Measured properties

Researchers measured HgI (291 K) and found that its heat capacity is 48 J/(mol K). Researchers measured Li (298 K) and found that its heat capacity is 24 J/(mol K). When Pt (Fm-3m) is measured, the heat capacity is 26 J/(mol K). When Nd2(SO4)3(H2O)8 (298.15 K) is measured, the heat capacity is 606 J/(mol K). When CaCr2O4 (298 K) is measured, the heat capacity is 147 J/(mol K). When MgCl2(H2O)6 is measured, the heat capacity is 319 J/(mol K). When PtSb2 (298.15 K) is measured, the heat capacity is 69 J/(mol K). When Be (P63/mmc, hcp) is measured, the heat capacity is 18 J/(mol K).